For B2OsY, the band gap is zero. The band gap of YMo6S8 is 0 eV, as it is metallic.